Values from experiment

compound & method & refractive index \\
\hline
Na5KCl6 (at 589 nm) & experiment & 1.533 \\
Cs2Cd(SO4)2(H2O)6 (at 589 nm, Tutton's salt, least principal value) & experiment & 1.4975 \\
ZnS (at 5000 nm, Raytheon standard grade) & experiment & 2.246 \\
SnO2 (P42/mnm, at 350 nm, rutile, in the basal plane) & experiment & 2.09 \\
NaCa3(UO2)(CO3)3(SO4)F(H2O)10 (at 589 nm, schroeckingerite, middle principal value) & experiment & 1.542 \\
Fe(SO4)(OH)(H2O)2 (at 589 nm, butlerite, artificial, least principal value) & experiment & 1.588 \\
Li2SO4(H2O) (at 589 nm, middle principal value) & experiment & 1.4765 \\
SrF2 (at 1000 nm, cubic) & experiment & 1.433 \\
Ca10(Si2O7)2(SiO4)(OH)2Cl2 (C2/c, at 589 nm, rustumite, greatest principal value) & experiment & 1.651 \\
BaFCl (tetragonal, Eu-doped phosphor) & experiment & 1.7 \\
NH4UO2PO4(H2O)3 (at 589 nm, uramphite, middle principal value) & experiment & 1.585 \\
NH4Eu(SO4)2 (at 589 nm, greatest principal value) & experiment & 1.629 \\
BeAl2O4 (at 589 nm, chrysoberyl, natural alexandrite, Brazil, greatest principal value) & experiment & 1.756 \\
InN (3e+20 carriers per cm³, at 660 nm, heavily doped, 300 K) & experiment & 3.12 \\
Gd2O3 (film, at 600 nm) & experiment & 1.75 \\
Ag (film, at 800 nm) & experiment & 0.09 \\
Mo (at 633 nm) & experiment & 3.704 \\
CaSO4 (at 589 nm, soluble anhydrite, greatest principal value) & experiment & 1.552 \\
KHCO3 (P21/c, at 656.3 nm, kalicinite, least principal value) & experiment & 1.379 \\
Si (at 600 nm) & experiment & 3.94 \\
H2O (at 589 nm, ice, in the basal plane) & experiment & 1.306 \\
Si (at 826.6 nm) & experiment & 3.67 \\
ZnS (film, evaporated film, approximate) & experiment & 2.3 \\
Pt(NH3)2(NO2)2 (isomer with NH3 trans to NH3, greatest principal value) & experiment & 1.815 \\
NaK3(SO4)2 (at 589 nm, aphthitalite, along c) & experiment & 1.498 \\
K6Ce4(SO4)9(H2O)8 (C2/c, at 591 nm, monoclinic, middle principal value, 298 K) & experiment & 1.558 \\
SiH0.11 (amorphous, film, long-wavelength, 2-5 um; glow discharge a-Si:H, 11 at.% H, deposited at 140 C) & experiment & 3.46 \\
Ba2NaNb5O15 (middle principal value) & experiment & 2.324 \\
NH4V(SO4)2(H2O)12 (Pa-3, 293 K) & experiment & 1.475 \\
Ni(NO3)2(H2O)6 (at 589 nm, least principal value) & experiment & 1.422 \\
K0.8Na0.2Ba2Nb5O15 (at 532.1 nm, along c) & experiment & 2.2007 \\
Al(OH)3 (at 589 nm, gibbsite, average for natural mineral, middle principal value) & experiment & 1.574 \\